Laboratory data

- Cs3Mo2Br9 (terminal halogen, for Mo-Br): bond length (measured) 2.544 Å
- PbTlCuAs2S5 (wallisite, shortest of four unequal Cu-S distances, for Cu-S): bond length (measured) 2.22 Å
- Au (fcc, for Au-Au, 1324 K): bond length (measured) 2.931 Å
- AsI3 (intramolecular, for As-I): bond length (measured) 2.591 Å
- NaCaAlF6(H2O) (thomsenolite, average over AlF6 octahedron, for Al-F): bond length (measured) 1.801 Å
- Cs4(HNPO2)4(H2O)6 (mean over cyclotetraphosphazane ring, for P-N): bond length (measured) 1.676 Å
- NbSe3 (chain II, weak Se-Se bond, for Se-Se): bond length (measured) 2.91 Å
- AgI (F-43m, zincblende, for Ag-I): bond length (measured) 2.803 Å
- Y2O3 (for Y-O): bond length (measured) 2.285 Å
- In2O3 (Ia-3, cubic bixbyite, middle of three unequal distances, In site with face-diagonal opposite corners unoccupied, for In-O): bond length (measured) 2.19 Å
- MnF3 (C2/c, monoclinic, distorted VF3 type, longest of three distances in distorted octahedron, for Mn-F): bond length (measured) 2.09 Å
- GdB2 (P6/mmm, AlB2 type, for B-B): bond length (measured) 1.91 Å
- Cs2UCl6 (for U-Cl): bond length (measured) 2.621 Å
- Cu(NH3)4(NO3)2 (for Cu-N): bond length (measured) 2.017 Å
- TaS2 (2H, for Ta-S): bond length (measured) 2.46 Å
- LiGaO2 (average of four bonds in experimental structure, for Li-O): bond length (measured) 1.976 Å
- Nb6Sn5 (oI44, shorter of alternating spacings in Sn chains, for Sn-Sn): bond length (measured) 2.76 Å
- KBe(NH2)3 (for Be-N): bond length (measured) 1.59 Å
- HoAgSn (P63mc, GaGeLi type, for Ho-Ho): bond length (measured) 3.659 Å
- Nd0.5Sr0.5MnO3 (short bond, charge-ordered state, for Mn-O, along [110], 10 K): bond length (measured) 1.921 Å
- FeSbS (P21/c, arsenopyrite type, middle of three Fe-S bonds, for Fe-S): bond length (measured) 2.242 Å
- CoSb (NiAs type, for Co-Sb): bond length (measured) 2.58 Å
- Sn (I41/amd, β-Sn, four nearest neighbours; two more at 318 pm, for Sn-Sn): bond length (measured) 3.02 Å
- AgI (ZnS type, for Ag-I): bond length (measured) 2.81 Å
- AlPO4 (C2221, powder, low-cristobalite, average, for Al-O, 298 K): bond length (measured) 1.77 Å
- Br2 (solid, intramolecular bond in the solid, for Br-Br, 250 K): bond length (measured) 2.286 Å
- CdTe (F-43m, zinc blende, for Cd-Te): bond length (measured) 2.79 Å
- RuBr3 (Pmmn, shorter of two Ru-Br distances, for Ru-Br): bond length (measured) 2.46 Å
- ScF3 (for Sc-F): bond length (measured) 2.02 Å
- KNO3 (Pnma, niter, mean of 9 distances, for K-O): bond length (measured) 2.886 Å
- La0.7Ca0.15Sr0.15Mn0.9Ga0.1O3 (R-3c, polycrystal, rhombohedral perovskite, for Mn-O, 298 K): bond length (measured) 1.958 Å
- CaBr2 (rutile type, the four equal bonds of the octahedron, for Ca-Br): bond length (measured) 2.901 Å